formula, source, hyperfine field [T]
"Fe3O4 (magnetite, site with isomer shift 0.27 mm/s, for Fe, 300 K)", experimental, 49.2
"CuFeS2 (powder, chalcopyrite, in 30 min leach residue, for Fe, 300 K)", experimental, 33.5
"Y2Fe14B (16k2 site, for Fe, 4.2 K)", experimental, 34.4
"Fe0.99Au0.01 (at dilute Au impurity in iron matrix, for Au)", experimental, 128